Reported measurements

## Pb0.55Bi0.45Ti0.55Sc0.225Fe0.225O3 (ceramic)
Experimental results
static permittivity: 1130

## Pb0.91La0.09(Zr0.65Ti0.35)0.9775O3 (ceramic, at 1 kHz, 300 K)
Experimental results
static permittivity: 5100